Measured properties

HfC (face-centered cubic, theoretical (X-ray) density) by measurement -> density 13 g/cm³
MnSO4(H2O)2 (given as specific gravity) by measurement -> density 2.5 g/cm³
CdSeO4(H2O)2 by measurement -> density 3.6 g/cm³
Al2Si2O7(H2O)4 by measurement -> density 2.1 g/cm³